Experimental results

According to lab measurements, Ca (sII, 298.15 K) has a heat capacity of 26.3 J/(mol K). According to lab measurements, Au (298 K) has a heat capacity of 25.36 J/(mol K).